Experimental results

[measured] Co78B12Si10 (amorphous, metallic glass): Vickers hardness = 960 kgf/mm²
[measured] ZrRh3 (74.85 at% Rh, annealed 7 h at 1000 C, 298 K): Vickers hardness = 225 kgf/mm²
[measured] Y: Vickers hardness = 39 kgf/mm²
[measured] Os (approximate value): Vickers hardness = 400 kgf/mm²
[measured] Na2S2O3(H2O)5 (mean value): Vickers hardness = 18 kgf/mm²
[measured] Rh (fcc): Vickers hardness = 122 kgf/mm²
[measured] Si3N4 (HV1, 298 K): Vickers hardness = 1500 kgf/mm²
[measured] Fe73.7Si16.6Al9.7: Vickers hardness = 530 kgf/mm²
[measured] Ni3Al (film, 0.5 N load; combustion-synthesised coating on steel, some Fe diffused in, 298 K): Vickers hardness = 377.7 kgf/mm²
[measured] WC (load 0.05 kgf): Vickers hardness = 2080 kgf/mm²
[measured] TiN (film, nominal industrial value, PVD ion-plated coating, 0.05 kgf load): Vickers hardness = 2300 kgf/mm²
[measured] Mo0.975Pt0.025 (300 K): Vickers hardness = 476 kgf/mm²